Experiments find that Na0.5Ca0.5Al1.5Si2.5O8 (labradorite) has a formation enthalpy of -973 kcal/mol.
Experiment gives MnS (298 K) a formation enthalpy of -49 kcal/mol.
Experiment gives CaHPO4(H2O)2 (298 K) a formation enthalpy of -572 kcal/mol.
Experiment gives BaI2 a formation enthalpy of -136 kcal/mol.